CsBiC4 is a metal ($E_g$ = 0 eV). CF0.5 is known to have a bandgap of about 2.2 eV.